Laboratory data

## Sr (P63/mmc, hcp, phase possibly stabilised by impurities, 688 K)
Experimental results
unit cell: a = 4.33 Å, c = 7.05 Å

## Ca3SiO5 (monoclinic)
Experimental results
unit cell: a = 33.08 Å, b = 7.03 Å, c = 18.5 Å

## Pb2NiWO6 (powder, cubic perovskite, synthesised at high pressure, 298 K)
Experimental results
unit cell: a = 7.98 Å

## Fe2O3 (powder, γ (cubic), oxidised from 95 nm magnetite)
Experimental results
unit cell: a = 8.35 Å

## Al6(BO3)5F3 (P63/m)
Experimental results
unit cell: a = 8.55 Å, c = 8.19 Å

## EuCl3(H2O)6 (298 K)
Experimental results
unit cell: c = 7.96 Å

## (LaS)1.13TaS2 (misfit layer, common to both subcells)
Experimental results
unit cell: a = 5.77 Å

## Cd0.8Zn0.2S (film, hexagonal, nanocrystalline, about 2 nm crystallites, single broad peak, along c)
Experimental results
unit cell: c = 6.6 Å

## HoB6 (cubic)
Experimental results
unit cell: a = 4.09 Å

## SiO2 (α-tridymite)
Experimental results
unit cell: a = 9.88 Å, b = 17.1 Å, c = 16.3 Å

## CrPt (P4/mmm, L1_0)
Experimental results
unit cell: a = 3.82 Å, c = 3.81 Å

## HgGa2Te4 (tetragonal)
Experimental results
unit cell: c = 12.03 Å

## K2Ca5(SO4)6(H2O) (görgeyite)
Experimental results
unit cell: a = 17.47 Å, b = 6.83 Å, c = 18.22 Å

## Sm2TiO5
Experimental results
unit cell: a = 10.59 Å, b = 3.79 Å, c = 11.35 Å

## CaAl2Si2O7(OH)2(H2O) (lawsonite)
Experimental results
unit cell: a = 8.79 Å, b = 5.84 Å, c = 13.12 Å

## Pu2Co (P321, Fe2P type, Co-rich limit)
Experimental results
unit cell: a = 7.76 Å, c = 3.65 Å